{"formula": "TbH2.18 (upper of two magnetic ordering temperatures)", "source": "experimental", "Néel temperature [K]": 42}
{"formula": "Mn0.3Fe0.7WO4 (lower of two listed values)", "source": "experimental", "Néel temperature [K]": 58.8}
{"formula": "UO2 (Fm-3m, fluorite)", "source": "experimental", "Néel temperature [K]": 30.8}
{"formula": "HoMnO3 (hexagonal, approximate value)", "source": "experimental", "Néel temperature [K]": 76}
{"formula": "Mn (bulk)", "source": "experimental", "Néel temperature [K]": 96}
{"formula": "AgCrO2 (delafossite, approximate)", "source": "experimental", "Néel temperature [K]": 21}
{"formula": "BiNiO3 (P-1, triclinic perovskite)", "source": "experimental", "Néel temperature [K]": 300}
{"formula": "FeWO4 (P2/c)", "source": "experimental", "Néel temperature [K]": 76}
{"formula": "Gd2CuO4 (I4/mmm, Cu sublattice ordering, for Cu)", "source": "experimental", "Néel temperature [K]": 280}
{"formula": "Sr8Mn2FeN8 (Sr8[MnN3]2[FeN2], isotypic with monoclinic Sr8[FeN3]2[FeN2])", "source": "experimental", "Néel temperature [K]": 20}
{"formula": "Ba0.75K0.25Fe2As2", "source": "experimental", "Néel temperature [K]": 90}
{"formula": "CeZn2", "source": "experimental", "Néel temperature [K]": 7}
{"formula": "Pr (P63/mmc, polycrystal, dhcp, order on one site type only; absent in single crystal)", "source": "experimental", "Néel temperature [K]": 25}
{"formula": "Ba2NdRuO6 (double perovskite)", "source": "experimental", "Néel temperature [K]": 57}
{"formula": "CoFeF5(H2O)7", "source": "experimental", "Néel temperature [K]": 3.42}
{"formula": "NiS (α, NiAs type, coincides with metal to near-semiconductor transition)", "source": "experimental", "Néel temperature [K]": 265}
{"formula": "Mn", "source": "experimental", "Néel temperature [K]": 103.15}
{"formula": "MnCl2 (R-3m, trigonal)", "source": "experimental", "Néel temperature [K]": 1.96}
{"formula": "YMnO3 (Pnma, orthorhombic, approximate value)", "source": "experimental", "Néel temperature [K]": 40}
{"formula": "Ce2Au3Sn6 (polycrystal)", "source": "experimental", "Néel temperature [K]": 2.54}
{"formula": "Cr2O3 (rhombohedral, weighted mean of several measurement methods)", "source": "experimental", "Néel temperature [K]": 307}
{"formula": "Co0.3Mn0.3Fe0.4", "source": "experimental", "Néel temperature [K]": 275}
{"formula": "NiMn (P4/mmm, L1_0)", "source": "experimental", "Néel temperature [K]": 1070}
{"formula": "TbPO4 (zircon type)", "source": "experimental", "Néel temperature [K]": 2.17}